Measured properties

According to lab measurements, RbI (300 K) has a pressure derivative of the bulk modulus of 5.335.
According to lab measurements, Ag has a pressure derivative of the bulk modulus of 6.15.
In the laboratory, W7Re13B (cubic, 3rd order Birch-Murnaghan fit, 298 K) shows a pressure derivative of the bulk modulus of 5.5.
According to lab measurements, Pt (isothermal, reduced from shock-wave data, 300 K) has a pressure derivative of the bulk modulus of 5.12.
In the laboratory, (NH4)2SiF6 shows a pressure derivative of the bulk modulus of 9.
In the laboratory, TiO2 (P42/mnm, rutile) shows a pressure derivative of the bulk modulus of 6.5.
In the laboratory, MnS (isothermal, 298 K) shows a pressure derivative of the bulk modulus of 3.3.
According to lab measurements, MoS2 has a pressure derivative of the bulk modulus of 9.2.
According to lab measurements, BaSe has a pressure derivative of the bulk modulus of 6.
According to lab measurements, NaAlSi2O6 (jadeite) has a pressure derivative of the bulk modulus of 4.4.
In the laboratory, Bi shows a pressure derivative of the bulk modulus of 2.4.
According to lab measurements, Fe (Im-3m, α (bcc), 300 K) has a pressure derivative of the bulk modulus of 5.97.